Measured properties

composition	melting point (measured) [°C]
YN (cubic)	2670